Laboratory data

When Mo0.221Re0.222Ru0.278Pd0.102Pt0.183 (P63/mmc, hcp, calorimetric) is measured, the Debye temperature is 398 K.

Researchers measured AgGaS2 and found that its Debye temperature is 255 K.

Researchers measured Rh (low-temperature limit, calorimetric) and found that its Debye temperature is 480 K.

When Ge (cubic) is measured, the Debye temperature is 380 K.

When FeSb2 (Pnnm, marcasite, from Mössbauer centre shift, Fe site) is measured, the Debye temperature is 380 K.

When Ru (hcp, calorimetric, 0 K) is measured, the Debye temperature is 500 K.

Researchers measured Cd (low-temperature limit, calorimetric) and found that its Debye temperature is 210 K.

Researchers measured Mo (from liquid-helium-range heat capacity, calorimetric) and found that its Debye temperature is 450 K.

When K (room temperature fit, calorimetric, 298 K) is measured, the Debye temperature is 100 K.

When Fe0.9915Co0.0085 (minor C, Si, Mn, 0.27% Ni impurities, elastic, 298 K) is measured, the Debye temperature is 469 K.

When Ir (Fm-3m, fcc, 298 K) is measured, the Debye temperature is 228 K.

When C (Fd-3m, diamond, calorimetric, 30 to 1169 K) is measured, the Debye temperature is 1860 K.